Experimental results

## Y2BaCuO5
Experimental results
unit cell: a = 12.188 Å, b = 5.662 Å, c = 7.132 Å

## La1.2Sr1.8Mn2O7
Experimental results
unit cell: a = 3.875 Å, c = 20.122 Å

## Nd1.855Ce0.145CuO3.97 (ceramic, annealed 15 h in argon)
Experimental results
unit cell: a = 3.946 Å, c = 12.083 Å

## Fe4V4O16(H2O)5 (fervanite)
Experimental results
unit cell: a = 9.02 Å, c = 6.65 Å

## Pr(OH)3 (P63/m, hexagonal)
Experimental results
unit cell: a = 6.47 Å, c = 3.76 Å

## Ca2MnO3.8F0.2 (I4/mmm, powder, K2NiF4 type, along c, 298 K)
Experimental results
unit cell: c = 12.02 Å

## Ba3GdInS6 (R-3c, K4CdCl6 type)
Experimental results
unit cell: a = 12.072 Å, c = 13.816 Å

## In (film, tetragonal)
Experimental results
unit cell: a = 4.615 Å, c = 4.91 Å

## Al(H2PO4)3 (R-3c, rhombohedral)
Experimental results
unit cell: a = 7.858 Å, c = 24.956 Å

## Ca5MoN5 (hexagonal)
Experimental results
unit cell: a = 11.4 Å, c = 7.45 Å

## SrThO3 (perovskite, monoclinic pseudocubic doubled cell, 8 formulas)
Experimental results
unit cell: a = 8.84 Å

## KNH2 (β)
Experimental results
unit cell: a = 4.282 Å, c = 6.182 Å

## TlBa2Ca2Cu3O9 (P4/mmm, polycrystal, Tl-1223, tetragonal, sol-gel precursor, nominal cation composition, oxygen content not determined)
Experimental results
unit cell: a = 3.847 Å, c = 15.92 Å

## Cu75Ta25 (film, fcc, metastable phase formed by ion-beam mixing, nominal film composition)
Experimental results
unit cell: a = 3.88 Å

## HI (I4/mmm, A6, cell with 2 molecules as listed, 125 K)
Experimental results
unit cell: a = 4.38 Å

## Eu2SnS4 (orthorhombic, smaller cell)
Experimental results
unit cell: a = 11.187 Å, b = 8.768 Å, c = 7.538 Å